Measured properties

[experimental] Nb0.95Cr0.05 (arc-melted): superconducting temperature = 6.6 K